Experimental results

Experiment gives AgI (P63mc, wurtzite, Hill average of measured single-crystal constants, 298 K) a Poisson's ratio of 0.413.